Measured properties

## NaO2 (cubic)
Experimental results
melting point: 552 °C

## LaSe (Fm-3m, NaCl type)
Experimental results
melting point: 1980 °C

## AlSb (zincblende)
Experimental results
melting point: 1060 °C

## FeSn2 (I4/mcm, CuAl2 type, incongruent, peritectic)
Experimental results
melting point: 496 °C

## NpCl4
Experimental results
melting point: 538 °C

## K2MnF4 (incongruent)
Experimental results
melting point: 795 °C

## CsO2
Experimental results
melting point: 560 °C

## Ni (99.5% pure)
Experimental results
melting point: 1450 °C

## Mo
Experimental results
melting point: 2610 °C

## Al6Si2O13 (congruent)
Experimental results
melting point: 1850 °C

## Be (metal wire)
Experimental results
melting point: 1280 °C

## Al2O3
Experimental results
melting point: 2070 °C